- Li (Im-3m, bcc, low-temperature term of two-exponential fit, for Li): activation energy of diffusion (measured) 12 kcal/mol
- Pd0.4Ag0.6 (foil not annealed, for H): activation energy of diffusion (measured) 8.8 kcal/mol
- Pd (for Pd): activation energy of diffusion (measured) 63.6 kcal/mol
- Ag (polycrystal, for Sb, 1053 to 1223 K): activation energy of diffusion (measured) 39.07 kcal/mol
- Al0.9077Zn0.0923 (polycrystal, for Zn, 633 to 848 K): activation energy of diffusion (measured) 27 kcal/mol
- Na2Si3O7 (amorphous, glass, self-diffusion, for Na, 493 to 693 K): activation energy of diffusion (measured) 16.9 kcal/mol
- SiO2 (quartz, for Na, in the basal plane, 873 to 1063 K): activation energy of diffusion (measured) 27 kcal/mol
- Co (for Co): activation energy of diffusion (measured) 64 kcal/mol
- Ti (polycrystal, β, second of two listed Arrhenius terms, for Sn, 1223 to 1873 K): activation energy of diffusion (measured) 69.2 kcal/mol
- Bi2Te3 (C33, for Cu, in the basal plane, 298 to 573 K): activation energy of diffusion (measured) 4.84 kcal/mol
- Fe (polycrystal, γ, for V, 1393 to 1653 K): activation energy of diffusion (measured) 69.3 kcal/mol
- Ag0.9868Pb0.0132 (polycrystal, for Pb, 973 to 1073 K): activation energy of diffusion (measured) 38.5 kcal/mol